Table 3. Energy gap of some solids
Material	$E_g$ (eV)
AgAlGeSe4	2.02
cesium silver antimony bromide	1.64